Measured properties

## GaAs (listed only as dielectric constant)
Measured results
static permittivity: 13

## PbTiO3 (tetragonal perovskite, along c)
Measured results
static permittivity: 121

## Zn1.55Ti0.092Zr0.458Fe0.9O4 (β)
Measured results
static permittivity: 36

## Ta2O5
Measured results
static permittivity: 20

## KH2PO4 (clamped, high frequency, along c)
Measured results
static permittivity: 21

## Li2B4O7 (surface-wave substrate)
Measured results
static permittivity: 8.2

## BaTiO3 (ceramic, tetragonal, 298 K)
Measured results
static permittivity: 1675

## CaTa2O6 (ceramic, microwave frequency)
Measured results
static permittivity: 21.2

## K0.5Na0.5NbO3 (ceramic, monoclinic, at 100 kHz, 298 K)
Measured results
static permittivity: 750

## Ba4La3.92Sm4.6667Bi0.7467Ti18O54 (ceramic, microwave frequency)
Measured results
static permittivity: 95

## BaTiO3 (ceramic, poled, perpendicular to poling axis, constant strain (clamped))
Measured results
static permittivity: 1115

## GaAs (low frequency (60 Hz or 1 kHz))
Measured results
static permittivity: 13.1

## KSr2Nb5O15 (unclamped, along a)
Measured results
static permittivity: 1200

## La0.8Ti0.6Al0.4O3 (ceramic, at 6 GHz)
Measured results
static permittivity: 39.6

## Sr0.5Ba0.5Nb2O6 (tungsten bronze, at 1 kHz)
Measured results
static permittivity: 400

## AlN (ceramic, at 1 MHz, commercial substrate, likely contains sintering aids, 298 K)
Measured results
static permittivity: 8.5